Reported measurements

## Mn3Si (Fm-3m, D0_3, incommensurate)
Measured results
magnetic order: antiferromagnetic

## Fe2O3 (R-3c, haematite (corundum structure), weak ferromagnetism in basal plane at room temperature)
Measured results
magnetic order: antiferromagnetic

## SmCu2In (Fm-3m, L2_1 Heusler)
Measured results
magnetic order: antiferromagnetic

## CsDy0.95Eu0.05(MoO4)2 (ferromagnetic along c, antiferromagnetic along a)
Measured results
magnetic order: antiferromagnetic

## Fe0.665Ti0.335 (P63/mmc, MgZn2 type Laves phase, 33.5 at% Ti, annealed at 1000 C for 10 h)
Measured results
magnetic order: antiferromagnetic

## Mn3.4Ge (I4/mmm, tetragonal Al3Ti type)
Measured results
magnetic order: ferrimagnetic

## PuBe13 (Fm-3c, NaZn13 type)
Measured results
magnetic order: antiferromagnetic

## Gd3Co11B4
Measured results
magnetic order: ferrimagnetic

## Zn0.7Mn0.3O (film)
Measured results
magnetic order: ferromagnetic

## TbCo2Ge2 (I4/mmm, CeAl2Si2 type)
Measured results
magnetic order: antiferromagnetic

## Y3Fe4GaO12 (garnet)
Measured results
magnetic order: ferrimagnetic

## Co(Fe(CN)6)0.67(H2O)4 (powder, face-centered cubic Prussian blue type)
Measured results
magnetic order: ferrimagnetic